{"formula": "Ce3Fe25Cr4 (Fe site type 1, for Fe, 4.2 K)", "source": "measured", "hyperfine field [T]": 25.4}